Values from experiment

Si (polycrystal, isotropic aggregate average computed from measured single-crystal constants, 300 K) | lab-measured | Young's modulus 162.9 GPa
Ta (fibre or wire, tensile) | lab-measured | Young's modulus 193 GPa